Reported measurements

ErFe2Ni (powder, same on 3b, 6c and 18h sites, along c, for Fe, 77 K) was studied experimentally, and its ordered moment equals 2.3 μB.